formula, source, Seebeck coefficient [μV/K]
"Bi2S3 (ceramic, 2.3e+16 carriers per cm³, undoped, n-type, 94.2% dense; carrier density at room temperature; bipolar regime, 673 K)", lab-measured, -456
"VO2 (high-temperature, metallic phase, above transition, in the basal plane)", lab-measured, -21.1
"PbTe (3.2e+18 carriers per cm³, n-type, PbI2-doped ingot, 298 K)", lab-measured, -184
"Zn57Mg34Er9 (quasicrystal, 298 K)", lab-measured, 7
Al (100 K), lab-measured, -2.2
"Ti0.5Zr0.25Hf0.25CoSb (F-43m, 1.1e+19 carriers per cm³, half-Heusler, nominal composition, 298 K)", lab-measured, -40
TbB6, lab-measured, -1.1
"BiCuSeO (2.8e+17 carriers per cm³, undoped, p-type, 300 K)", lab-measured, 620
Cd (300 K), lab-measured, 2.55
"Li0.6CoO2 (metallic composition, 298 K)", lab-measured, 40
"LaS1.376 (cation-deficient R3-xS4 phase, metallic conduction, 773 K)", lab-measured, -64
"Bi2(Te0.93Se0.07)3 (film, 3.4e+19 carriers per cm³, n-type, 298 K)", lab-measured, -208
"MnTe (polycrystal, 5e+19 carriers per cm³, B8, p-type, 200 K)", lab-measured, 50
"Cd3As2 (3e+18 carriers per cm³, n-type, approximate maximum, 500 K)", lab-measured, -85
"Si (film, p-type LPCVD polysilicon, B dopant density 2e19 cm-3, resistivity about 20 mohm cm, 300 K)", lab-measured, 315
"Bi2YO4Cu2Se2 (approximate value, metallic conduction, 298 K)", lab-measured, 25